Take the band gap of ruthenium(IV) sulfide to be 1.3 eV. Ru2Si3 (orthorhombic) has a band gap of around 1.08 eV. What is the band gap of RuSbTe? It is about 0.5 eV. Cr5Ru3 has no band gap: it is a metal.